ZnBi₁₂O₂₀ is characterized by a band gap of approximately 2.69 eV. The conduction band of ZnMoO₄ lies 3.22 eV above its valence band.